Laboratory data

- Pr (hexagonal): linear thermal expansion coefficient (experimental) 6.79 10⁻⁶/K
- Lu2(MoO4)3 (orthorhombic Sc2(WO4)3 type, along b, 298 to 1073 K): linear thermal expansion coefficient (experimental) -1.64 10⁻⁶/K
- KI (313 K): linear thermal expansion coefficient (experimental) 43 10⁻⁶/K
- SrV0.9Nb0.1O3 (oxygen-nonstoichiometric (3-delta), in 10% H2-N2, 773 to 1223 K): linear thermal expansion coefficient (experimental) 20.5 10⁻⁶/K
- Tb (polycrystal, α, 298 K): linear thermal expansion coefficient (experimental) 10.3 10⁻⁶/K
- AlN (298 to 873 K): linear thermal expansion coefficient (experimental) 4.83 10⁻⁶/K
- SiO2 (amorphous, type II silica glass, 273 to 1273 K): linear thermal expansion coefficient (experimental) 0.458 10⁻⁶/K
- Ti (commercial purity, typical value, 298 K): linear thermal expansion coefficient (experimental) 8.5 10⁻⁶/K
- LiTaO3 (above the Curie temperature, paraelectric phase, along c): linear thermal expansion coefficient (experimental) 5.7 10⁻⁶/K
- SiO2 (α-quartz, in the basal plane, 273 to 840 K): linear thermal expansion coefficient (experimental) 24 10⁻⁶/K
- Ca0.98Mn0.87Mg0.10Zn0.05SiO4 (olivine, mean over high-temperature range, along a): linear thermal expansion coefficient (experimental) 8.7 10⁻⁶/K
- CeO2: linear thermal expansion coefficient (experimental) 11.5 10⁻⁶/K
- Yb2(WO4)3 (orthorhombic, along b, 473 to 1073 K): linear thermal expansion coefficient (experimental) -2.65 10⁻⁶/K
- Au (Fm-3m, fcc, 273 to 373 K): linear thermal expansion coefficient (experimental) 14.3 10⁻⁶/K
- MgO (773 K): linear thermal expansion coefficient (experimental) 14.1 10⁻⁶/K
- NbB2 (293 to 1923 K): linear thermal expansion coefficient (experimental) 8.6 10⁻⁶/K
- HfO2 (monoclinic, along b, 301 to 767 K): linear thermal expansion coefficient (experimental) 0.9 10⁻⁶/K
- U (depleted uranium, 294 K): linear thermal expansion coefficient (experimental) 13.9 10⁻⁶/K
- Ni (Nickel 200, commercial purity, 298 K): linear thermal expansion coefficient (experimental) 13.3 10⁻⁶/K
- HfO2 (monoclinic, 523 to 1573 K): linear thermal expansion coefficient (experimental) 5.8 10⁻⁶/K
- NaMgF3 (neighborite, mean linear, averaged over directions, 273 to 373 K): linear thermal expansion coefficient (experimental) 34 10⁻⁶/K
- Zr2(MoO4)(PO4)2 (orthorhombic, Sc2W3O12 type, along a, 122 to 400 K): linear thermal expansion coefficient (experimental) -8.35 10⁻⁶/K
- Al2O3 (approximate value, 298 to 1273 K): linear thermal expansion coefficient (experimental) 8 10⁻⁶/K
- SiO2 (amorphous, sol-gel silica, 273 to 573 K): linear thermal expansion coefficient (experimental) 0.57 10⁻⁶/K